Reported measurements

| composition | reflectance [%], measured |
|---|---|
| Pt (film, at 1500 nm, freshly evaporated opaque film) | 81.8 |
| MoS2 (at 700 nm, molybdenite, maximum) | 44 |
| PbTe3Cl2 (at 400 nm, radhakrishnaite, R2, higher of the two polarised values) | 24.3 |
| Pt (film, at 1969 nm) | 83.5 |
| Cu0.735Ni0.265 (at 589.3 nm, composition converted from 25 wt% Ni) | 64 |
| FeS2 (Pnnm, at 640 nm, marcasite, R1, lower of two polarisations, polished section) | 47.8 |
| Cu9S5 (digenite, white light (3050 K source), relative to pyrite 54.5%, 298 K) | 22 |
| Au (film, at 1060 nm, evaporated film, 298 K) | 98 |
| TiN (at 400 nm) | 30 |
| PtCu (at 480 nm, rhombohedral mineral, R2 of anisotropic section) | 56.7 |
| Cu2S (chalcocite, visible light) | 33 |
| Ag (at 2250 nm) | 99 |
| LiNbO3 (at 580 nm, one surface) | 16 |
| Rh (at 9300 nm, 15° incidence, silvered mirror reference, 298 K) | 94.5 |
| Au (at 399.9 nm, electropolished) | 37.1 |
| Rh (at 550 nm) | 78 |
| Hg3CrO4S2 (P21/c, at 470 nm, edoylerite, lower of two polarisations) | 17.6 |
| Cu2FeSnS4 (at 1000 nm, stannite, mean of natural samples, unpolarised light) | 25.2 |
| Al (at 248 nm) | 92.4 |
| Fe0.875S (at 546 nm, pyrrhotite, 46.67 at. % metals, in the basal plane) | 36.3 |
| CoAs3 (skutterudite, white light (3050 K source), relative to pyrite 54.5%, 298 K) | 55.8 |
| Fe3O4 (at 470 nm, magnetite, natural mineral) | 19.7 |
| PtCu (at 589 nm, rhombohedral mineral, R2 of anisotropic section) | 63.8 |
| PdBiTe (P213, at 540 nm, michenerite) | 58.2 |